Experimental results

- LiFeO2 (γ, tetragonal): Néel temperature (measured) 315 K
- BaCdVO(PO4)2 (in applied field of about 0.8 T): Néel temperature (measured) 1.1 K